Researchers measured Al2O3 (R-3c, ceramic, α, sintered, 99.9% pure, 298 K) and found that its Vickers hardness is 2030 kgf/mm².
Researchers measured Sm (rhombohedral, 10 kg load) and found that its Vickers hardness is 40 kgf/mm².
Researchers measured Pd (annealed, 99.9% pure, 298 K) and found that its Vickers hardness is 37 kgf/mm².
When MgB2 (P6/mmm, AlB2 type, approximate) is measured, the Vickers hardness is 1500 kgf/mm².
When Pd is measured, the Vickers hardness is 40 kgf/mm².
When W ((100) face, 400 g load, zone melted) is measured, the Vickers hardness is 340 kgf/mm².
When Mo0.797Re0.203 (186 K) is measured, the Vickers hardness is 326 kgf/mm².
Researchers measured WSi2 (10 g load) and found that its Vickers hardness is 1632 kgf/mm².
When TiC (ceramic, hot-pressed, approximate) is measured, the Vickers hardness is 3200 kgf/mm².
When VC (film, HV0.02, pack-diffusion layer on X155CrVMo12-1 steel) is measured, the Vickers hardness is 2410 kgf/mm².
Researchers measured SiO2 (amorphous, glassy inclusion in steel) and found that its Vickers hardness is 700 kgf/mm².
Researchers measured Fe3Mo3C (298 K) and found that its Vickers hardness is 1350 kgf/mm².
When Mo0.407Ta0.593 (77 K) is measured, the Vickers hardness is 513 kgf/mm².
Researchers measured Si and found that its Vickers hardness is 1250 kgf/mm².
Researchers measured CrN (film) and found that its Vickers hardness is 2100 kgf/mm².
When Pd0.8916Ir0.1084 is measured, the Vickers hardness is 125 kgf/mm².